Experimental results

formula	unit cell (measured)
SiC (α, hexagonal)	a = 3.073 Å, c = 15.07 Å
CoAsS (P213, cobaltite, NiSbS type, 298 K)	a = 5.6 Å
Pt (273 K)	a = 3.922 Å
UBe12.94Cu0.06 (powder, nominal composition, same arc cast and annealed, 298 K)	a = 10.259 Å
Pd0.5Ag0.5 (298 K)	a = 3.978 Å
Y2O3 (ceramic, cubic, approximate, second phase in La0.7Ca0.3MnO3 composite)	a = 10.6 Å
SiO2 (low-cristobalite)	a = 4.979 Å, c = 6.95 Å
Ti3O5 (β (monoclinic), 298 K)	c = 9.898 Å
TlCrF4 (tetragonal, 298 K)	a = 7.38 Å, c = 12.87 Å
BN (P63/mmc, hexagonal, few-layer nanoplatelets)	a = 2.5 Å, c = 6.66 Å
AlP (F-43m, film, zincblende, grown on GaP, 300 K)	a = 5.463 Å
GeSe0.2Te0.8 (cubic, 649 K)	a = 5.956 Å
Tl2SnCl6 (Fm-3m, K2PtCl6 type)	a = 9.97 Å
Bi0.9Pb0.1FeO3 (Pm-3m, powder, cubic perovskite)	a = 3.958 Å
InAlMgO4 (R-3m, (1,1)-type)	c = 25.65 Å
HgBa2Ca3Cu4O10 (Hg-1234, annealed in nitrogen at 300 C, underdoped)	a = 3.853 Å, c = 19.003 Å
Ni(NH3)6(BF4)2 (Fm-3m, J1_1)	a = 11.29 Å
AlOOH (boehmite)	a = 2.87 Å, b = 12.23 Å, c = 3.7 Å
AlB2 (P6/mmm, hexagonal)	a = 3.003 Å, c = 3.251 Å
U6Mn (I4/mcm, U6Mn type)	a = 10.29 Å, c = 5.24 Å
Fe6Ga5 (high-temperature, Fe6Ga5 type)	a = 10.058 Å, b = 7.946 Å, c = 7.747 Å
K2S6 (triclinic cell)	a = 7.93 Å, b = 14.266 Å, c = 14.917 Å
ErNiSn (TiNiSi type)	a = 7.016 Å, b = 4.425 Å, c = 7.629 Å
(NH4)2Pt(SCN)6 (K2Pt(SCN)6 type)	a = 6.77 Å, c = 10.45 Å
RhS2	a = 5.585 Å
NaPrSe2 (R-3m, NaFeO2 type)	a = 4.268 Å, c = 20.78 Å
PtAs2 (Pa-3, pyrite)	a = 5.966 Å
MnSeO4 (β, ZnSO4 type)	c = 7.027 Å
GdFeO3 (Pbnm setting)	a = 5.349 Å, b = 5.611 Å, c = 7.669 Å
FePt (P4/mmm, L1_0, face-centred tetragonal cell)	c = 3.735 Å
Mg2Si2O6 (clinoenstatite)	a = 9.62 Å, b = 8.83 Å, c = 5.19 Å
Al4.8Si1.2O9.6 (mullite)	a = 7.579 Å, b = 7.682 Å, c = 2.886 Å